Researchers measured Cu and found that its heat of fusion is 12.93 kJ/mol. When PuBr3 is measured, the heat of fusion is 51 kJ/mol. Researchers measured Mg2SiO4 (at 2174 K) and found that its heat of fusion is 142 kJ/mol. Researchers measured Fe2CaO4 and found that its heat of fusion is 108 kJ/mol. When Fe is measured, the heat of fusion is 13.76 kJ/mol. When Na5Al3F14 (P4/mnc, chiolite, incongruent melting, from crystal and liquid enthalpies) is measured, the heat of fusion is 228.9 kJ/mol. When H2S is measured, the heat of fusion is 2.38 kJ/mol. When NaCl is measured, the heat of fusion is 27 kJ/mol. When Pb is measured, the heat of fusion is 4.812 kJ/mol. Researchers measured Sn (I41/amd, β (white)) and found that its heat of fusion is 7.03 kJ/mol. When AgNO3 (β (rhombohedral)) is measured, the heat of fusion is 12.49 kJ/mol. Researchers measured Y (cubic) and found that its heat of fusion is 11.4 kJ/mol. Researchers measured Cl2 (solid) and found that its heat of fusion is 6.758 kJ/mol. Researchers measured AgCN and found that its heat of fusion is 11.5 kJ/mol. When Cu (commercial-purity copper CW004A) is measured, the heat of fusion is 13.1 kJ/mol. When MgO (Fm-3m, periclase) is measured, the heat of fusion is 78 kJ/mol. When Ti is measured, the heat of fusion is 15.6 kJ/mol. When Na2O2 is measured, the heat of fusion is 24.5 kJ/mol. Researchers measured Si (amorphous, film, melting of amorphous Si, not crystalline) and found that its heat of fusion is 34.3 kJ/mol. When GdF3 is measured, the heat of fusion is 52.4 kJ/mol. When Sn2P2S6 is measured, the heat of fusion is 103.9 kJ/mol. Researchers measured NaCN and found that its heat of fusion is 15.4 kJ/mol. Researchers measured P4O10 (Fdd2, orthorhombic) and found that its heat of fusion is 71.5 kJ/mol. When SnS (β) is measured, the heat of fusion is 31.6 kJ/mol.